Experimental results

As measured, Fe (polycrystal, α and β, α phase stabilised by 1 wt% Be, for Be, 1073 to 1773 K) is found to have a diffusion prefactor D0 of 5.3 cm²/s. Fe (γ, dilute solution, for S, 1473 to 1623 K) was studied experimentally, and its diffusion prefactor D0 equals 2.4 cm²/s.